[measured] KCl (sylvite, 298 K): heat capacity = 51.3 J/(mol K)
[measured] HgS (cinnabar, 298 K): heat capacity = 48.1 J/(mol K)